Laboratory data

## Eu2GeS4 (monoclinic)
Measured results
unit cell: c = 6.67 Å

## Sc6WO12 (R-3)
Measured results
unit cell: a = 9.21 Å, c = 8.73 Å

## Rb3Sc2Cl9 (R-3c, powder, Cs3Tl2Cl9 type)
Measured results
unit cell: a = 12.398 Å, c = 17.893 Å

## TiAl2 (I41/amd, η, HfGa2 type)
Measured results
unit cell: a = 3.971 Å

## BiVO4 (pucherite, Pnca setting)
Measured results
unit cell: a = 5.328 Å, b = 5.052 Å, c = 12.003 Å

## TiO1.32 (NaCl-related)
Measured results
unit cell: a = 4.161 Å

## GdPd2Ge (YPd2Si type)
Measured results
unit cell: a = 7.431 Å, b = 7.014 Å, c = 5.607 Å

## Ge (Fd-3m, diamond)
Measured results
unit cell: a = 5.652 Å

## La2O2Bi3AgS6 (P4/nmm, polycrystal, 298 K)
Measured results
unit cell: a = 4.056 Å, c = 19.345 Å

## Nb0.14Re0.86 (I-43m, α-Mn type (χ phase))
Measured results
unit cell: a = 9.61 Å

## Co2Al5 (P63/mmc, D8_11 (Co2Al5 type))
Measured results
unit cell: a = 7.66 Å, c = 7.59 Å

## Tl (Im-3m, bcc, form stable above 230 C)
Measured results
unit cell: a = 3.874 Å

## AsS (realgar, 298 K)
Measured results
unit cell: a = 9.29 Å, b = 13.53 Å, c = 6.57 Å

## VB2 (P6/mmm, AlB2 type)
Measured results
unit cell: a = 2.998 Å, c = 3.057 Å

## BaTiGe3O9 (hexagonal, benitoite-like superstructure, quenched, Z = 6, 298 K)
Measured results
unit cell: a = 11.73 Å, c = 10.02 Å

## KNO2 (R-3m)
Measured results
unit cell: a = 4.994 Å, c = 10.253 Å

## Mg
Measured results
unit cell: a = 3.21 Å

## In2AsTe (cubic)
Measured results
unit cell: a = 6.087 Å

## Se (gray (hexagonal lattice))
Measured results
unit cell: a = 4.366 Å, c = 4.954 Å

## FePS3 (FePS3 type)
Measured results
unit cell: c = 6.72 Å

## BaCeF6 (hexagonal)
Measured results
unit cell: a = 7.34 Å, c = 7.43 Å

## KNaSO4 (P3m1, aphtitalite)
Measured results
unit cell: c = 7.177 Å

## Li8TeN2 (I41md, tetragonal)
Measured results
unit cell: a = 7.062 Å, c = 9.969 Å

## BaMnF4 (orthorhombic)
Measured results
unit cell: c = 5.998 Å